[experimental] PtF6 (susceptibility almost independent of temperature, for Pt, 298 K): effective paramagnetic moment = 1.3 μB
[experimental] Nd3S4 (for Nd, 298 K): effective paramagnetic moment = 3.4 μB
[experimental] NdB6 (for Nd): effective paramagnetic moment = 3.5 μB
[experimental] Br2Sb3F16 (per Br2+ cation, not per Br atom, for Br): effective paramagnetic moment = 1.6 μB
[experimental] Eu2(SO4)3 (temperature-dependent effective moment at T, not Curie-Weiss fit, for Eu, 470 K): effective paramagnetic moment = 3.89 μB
[experimental] Si0.95Mn0.05C (polycrystal, 3C, for Mn): effective paramagnetic moment = 0.9 μB
[experimental] Eu (powder, from Curie-Weiss region at higher temperatures, for Eu): effective paramagnetic moment = 8.3 μB
[experimental] CeOs2Al10 (YbFe2Al10 type, Curie-Weiss fit above 300 K, field 1 T, for Ce, along b): effective paramagnetic moment = 3.7 μB
[experimental] CeB6 (for Ce): effective paramagnetic moment = 2.61 μB
[experimental] CeMg3 (Fm-3m, BiF3 type, Curie-Weiss fit above 200 K, for Ce, along [100]): effective paramagnetic moment = 2.61 μB
[experimental] DyCoSn (Pnma, TiNiSi type, for Dy): effective paramagnetic moment = 10.49 μB
[experimental] K2ReBr6 (face-centred cubic, Curie-Weiss fit, for Re): effective paramagnetic moment = 3.7 μB